Values from experiment

compound	isomer shift (measured) [mm/s]
Fe2.75Cr0.25Al0.5Si0.5 (relative to alpha-Fe; Fe with 8 Fe nearest neighbours (B site), for Fe, 298 K)	0.053
MnTe2 (against 125I/Cu, for Te, 90 K)	0
Cu (relative to alpha-Fe; dilute 57Fe source atoms in this host, sign converted to absorber convention, for Fe, 298 K)	0.226
AuCN (relative to 197Pt/Pt source, liquid helium temperature, for Au)	2.3
NaSb(OH)6 (relative to 121Sb in SnO2, for Sb, 80 K)	0.5
SnTe (relative to α-Sn, for Sn)	1.2
Ba0.5Dy0.5CoO3 (orthorhombic, high-energy line, 57Co-doped sample as source, against 310 stainless steel, for Fe, 298 K)	0.38
Sb2O4 (α, Sb(III) site, relative to 121Sb in BaSnO3, for Sb, 80 K)	-14.5